Values from experiment

[experimental] MnWO4 (at 5 to 500 kHz, along c, 298 K): static permittivity = 16.5
[experimental] Li2SO4(H2O) (eps11, constant stress): static permittivity = 5.6
[experimental] C60 (film, fullerite, at 100 kHz): static permittivity = 4.4
[experimental] Al2O3 (ceramic, alumina substrate): static permittivity = 10
[experimental] Mg2TiO4 (ceramic, microwave frequency): static permittivity = 14
[experimental] Pr2.96In1.34Mg0.4Zr0.4Ga2.9O12 (Ia-3d, garnet, 298 K): static permittivity = 12.61
[experimental] Al2O3 (ruby, Cr-doped 0.05-0.1%, microwave maser crystal): static permittivity = 10
[experimental] La0.9Ca0.1Mg0.45Ti0.55O3 (ceramic, at 6.9 GHz): static permittivity = 29.8
[experimental] Ba0.9Bi0.1Li0.05Ta0.05Ti0.9O3 (ceramic): static permittivity = 1000
[experimental] Ba3MgTa2O9 (ceramic, at microwave frequencies, sintered 1600 C 50 h): static permittivity = 25
[experimental] ZnSe (F-43m, zincblende): static permittivity = 8.6
[experimental] PbNb2O6 (ceramic, poled ceramic, along polar axis, constant stress, along c): static permittivity = 225